Reported measurements

## Y2BaCuO5 (Y-211 phase in TSMG-textured sample, 10 mN load)
Experimental results
Young's modulus: 207 GPa